- Fe2O3 (hematite): band gap (experimental) 2.0 eV
- CdSe (P63mc, wurtzite, 300 K): band gap (experimental) 1.72 eV
- CaFe2O4 (Ag-doped): band gap (experimental) 1.9 eV
- CdTe (0 K): band gap (experimental) 1.56 eV
- In0.49Ga0.51P: band gap (experimental) 1.86 eV
- Zn3Pb3TeP2O14 (trigonal): band gap (experimental) 4.9 eV
- Zn0.5Mg0.5Ga2O4 (Fd-3m, spinel): band gap (experimental) 4.75 eV
- Cs2Hg6S7 (direct): band gap (experimental) 1.64 eV
- FeAs2 (298 K): band gap (experimental) 0.22 eV
- RbF: band gap (experimental) 10.3 eV
- Cs2SnI2Cl2: band gap (experimental) 2.62 eV
- YFeO3 (indirect, n-type): band gap (experimental) 2.58 eV
- CaO: band gap (experimental) 7.5 eV
- CdTe (direct, low temperature): band gap (experimental) 1.61 eV
- Bi2Te3 (R-3m, trigonal): band gap (experimental) 0.13 eV
- GaP (F-43m, zincblende, indirect, from exciton data, wavelength modulated transmission, 300 K): band gap (experimental) 2.27 eV